$E_g$(K₄Ce₂Ta₁₀O₃₀) = 2.3 eV.

Another example is KSb₅S₈, with a band gap of about 1.82 eV.